Al2O3 (ceramic, 99.5% pure, 298 K) was studied experimentally, and its shear modulus equals 152 GPa.
As measured, Gd (P63/mmc, α, hcp, 300 K) is found to have a shear modulus of 22 GPa.
As measured, Sn (single crystal) is found to have a shear modulus of 19 GPa.
As measured, Y (P63/mmc, α) is found to have a shear modulus of 26 GPa.
Fe (approximate typical value) was studied experimentally, and its shear modulus equals 77 GPa.
As measured, Al2SiO5 (Pnma, sillimanite, Voigt average of single-crystal stiffnesses) is found to have a shear modulus of 95 GPa.
Y (P63/mmc, hcp, production-grade metal) was studied experimentally, and its shear modulus equals 26 GPa.
As measured, Ag (along [100]) is found to have a shear modulus of 44 GPa.
Mg3Al2(SiO4)3 (pyrope garnet) was studied experimentally, and its shear modulus equals 92 GPa.
As measured, CaF2 (fluorite, isotropic polycrystal average) is found to have a shear modulus of 42 GPa.
Ti4AlN3 (413 MAX phase) was studied experimentally, and its shear modulus equals 127 GPa.
As measured, MgAl2O4 (500 K) is found to have a shear modulus of 106 GPa.
MgAl2O4 (1000 K) was studied experimentally, and its shear modulus equals 100 GPa.
Be3Al2Si6O18 (P6/mcc, beryl, sample of density 2.698 g/cm3, Hill average from single-crystal elastic constants, 298 K) was studied experimentally, and its shear modulus equals 79 GPa.
Rb (cubic, 298 K) was studied experimentally, and its shear modulus equals 0.67 GPa.
As measured, Th (0 K) is found to have a shear modulus of 29 GPa.
As measured, Ti (P63/mmc, polycrystal, α, hcp, untextured, 298 K) is found to have a shear modulus of 42 GPa.
La2CuO4 (ceramic, corrected to zero porosity) was studied experimentally, and its shear modulus equals 63 GPa.
KAl3Si3O10(OH)2 (muscovite, Voigt-Reuss-Hill average, 298 K) was studied experimentally, and its shear modulus equals 35 GPa.
As measured, Ca0.07Ba0.23Co3.95Ni0.05Sb12 (Im-3, polycrystal, skutterudite, 96% dense, 298 K) is found to have a shear modulus of 55 GPa.
Dy (hcp) was studied experimentally, and its shear modulus equals 25 GPa.
BeO (P63mc, bromellite) was studied experimentally, and its shear modulus equals 162 GPa.
As measured, NaCl is found to have a shear modulus of 13 GPa.
Lu (P63/mmc, hcp, 300 K) was studied experimentally, and its shear modulus equals 27 GPa.